Reported measurements

According to lab measurements, As (residual resistivity subtracted, 80 K) has a resistivity of 4.5 μΩ cm. According to lab measurements, Mn (295 K) has a resistivity of 139 μΩ cm. In the laboratory, Cu (residual resistance ratio 200, 300 K) shows a resistivity of 1.7 μΩ cm. In the laboratory, V3Si (cubic) shows a resistivity of 97 μΩ cm. According to lab measurements, Pt0.899Ir0.101 (Pt-10 wt% Ir, 293 K) has a resistivity of 24.5 μΩ cm. In the laboratory, HfN (Fm-3m, rock-salt, bulk, approximate) shows a resistivity of 33 μΩ cm. According to lab measurements, Cu (conductivity, solid at melting point, 1356 K) has a resistivity of 10.4 μΩ cm. In the laboratory, Hf (polycrystal, α, iodide-process Hf, up to 1.5% Zr, 1400 K) shows a resistivity of 158 μΩ cm. According to lab measurements, Rb (293.15 K) has a resistivity of 12.84 μΩ cm. According to lab measurements, Eu (273 K) has a resistivity of 81.3 μΩ cm. According to lab measurements, Ag (273 K) has a resistivity of 1.561 μΩ cm. In the laboratory, W (291 K) shows a resistivity of 5.59 μΩ cm. According to lab measurements, CoSi2 has a resistivity of 17.25 μΩ cm. In the laboratory, Ni0.5Rh0.5 shows a resistivity of 40.9 μΩ cm. In the laboratory, Pb2Ru2O6.5 (ceramic, pyrochlore, sintered sample, 298 K) shows a resistivity of 300 μΩ cm. In the laboratory, Fe0.3105Ni0.6895 (400 K) shows a resistivity of 27.4 μΩ cm.